Laboratory data

Fe (polycrystal, soft, 293 K) by measurement -> shear modulus 81 GPa
Cd (polycrystal, hexagonal) by measurement -> shear modulus 22 GPa
Au (along [111]) by measurement -> shear modulus 18 GPa
SiO2 (quartz, 298 K) by measurement -> shear modulus 45 GPa
ZrB2 (ceramic, fully dense single-phase, approximate) by measurement -> shear modulus 220 GPa
NbC (average shear modulus) by measurement -> shear modulus 167 GPa
MgSiO3 (orthorhombic, Hill average from single-crystal elastic constants, 298 K) by measurement -> shear modulus 76 GPa
Pt0.678Rh0.322 (20 wt% Rh, 1373 K) by measurement -> shear modulus 68 GPa